Measurements on Ni (chemical diffusion, about 1 at.% Mo, for Mo, 1423 to 1673 K) yield an activation energy of diffusion of 68.9 kcal/mol.

By experiment, one obtains for Cu (initial alloy 15-21 at% Al, for Al, 773 to 1123 K) an activation energy of diffusion of 39.2 kcal/mol.

Measurements on H2O (ice, HF diffusing in pure ice, no small-angle boundaries, for HF, along c, 183 to 268 K) yield an activation energy of diffusion of 4.61 kcal/mol.

Measurements on Fe0.9853Mo0.0147 (polycrystal, paramagnetic range, for Fe, 953 to 1173 K) yield an activation energy of diffusion of 63.1 kcal/mol.